Experimental results

Ni2TaGa (Fm-3m, Cu2MnAl type) was studied experimentally, and its unit cell equals a = 5.933 Å. LaCo5 (P6/mmm, CaCu5 type) was studied experimentally, and its unit cell equals a = 5.1 Å, c = 3.968 Å. As measured, PbTe (300 K) is found to have a unit cell of a = 6.454 Å. AgP2 (monoclinic) was studied experimentally, and its unit cell equals a = 6.218 Å, b = 5.056 Å, c = 7.804 Å. Mg6BN5 (hexagonal) was studied experimentally, and its unit cell equals a = 5.397 Å, c = 10.585 Å. Zr (α, hcp, 298 K) was studied experimentally, and its unit cell equals a = 3.231 Å, c = 5.148 Å. As measured, TiCo2 (cubic) is found to have a unit cell of a = 6.704 Å. ZnAgPO4 (beryllonite type) was studied experimentally, and its unit cell equals a = 8.762 Å, b = 8.125 Å, c = 15.46 Å. As measured, CO (solid) is found to have a unit cell of a = 5.65 Å. Fe2SnS4 (I41/a, distorted inverse spinel) was studied experimentally, and its unit cell equals a = 7.308 Å. La2Fe14B was studied experimentally, and its unit cell equals c = 12.34 Å. Fe4Be3Si3O12S (danalite, approximate, natural mineral) was studied experimentally, and its unit cell equals a = 8.2 Å. As measured, K5Nd(MoO4)4 (R-3m, palmierite, hexagonal axes) is found to have a unit cell of c = 20.49 Å. As2O3 (powder) was studied experimentally, and its unit cell equals a = 11.077 Å. Zn3As2 (Fm-3m, β, face-centred cubic, 1053 K) was studied experimentally, and its unit cell equals a = 5.959 Å. As measured, (NH4)2SO4 (orthorhombic, 298 K) is found to have a unit cell of a = 7.729 Å, b = 10.56 Å, c = 5.951 Å. HgBa2CaCu2O6 (P4/mmm, Hg-1212) was studied experimentally, and its unit cell equals a = 3.853 Å. As measured, SmCo4B (P6/mmm, CeCo4B type, 298 K) is found to have a unit cell of a = 5.078 Å. Tl (α) was studied experimentally, and its unit cell equals a = 3.457 Å, c = 5.525 Å. Cu2S (low chalcocite (γ), 298 K) was studied experimentally, and its unit cell equals a = 15.27 Å, b = 11.93 Å, c = 13.45 Å. Cu5Zn8 (γ, cI52) was studied experimentally, and its unit cell equals a = 8.86 Å. As measured, Y3Fe5O12 (Ia-3d, garnet) is found to have a unit cell of a = 12.345 Å. Ti (β, bcc, phase stable above 882 °C) was studied experimentally, and its unit cell equals a = 3.32 Å. Sn3Pb6Sb3FeS16 (potosiite, pseudo-hexagonal subcell, triclinic) was studied experimentally, and its unit cell equals c = 17.229 Å.